Energy gap
- AuTh2: 0 eV
- Ti4AlN3: 0 eV